Experimental results

Q: What resistivity has been measured for Cu0.935Ni0.065 (solid solution, 6 wt% Ni)?
A: 10 μΩ cm.

Q: What resistivity has been measured for Cu (bulk)?
A: 1.7 μΩ cm.